Experimental results

Experiments find that UCr2Si2 (I4/mmm, ThCr2Si2 type, for U) has an effective paramagnetic moment of 1.8 μB. Experiment gives VF4 (for V, 293 K) an effective paramagnetic moment of 1.68 μB. Experiments find that Tb2O3 (Ia-3, Mn2O3 type, b.c.c., for Tb) has an effective paramagnetic moment of 9.7 μB. Experiment gives NiF2 (tetragonal, for Ni) an effective paramagnetic moment of 3.5 μB.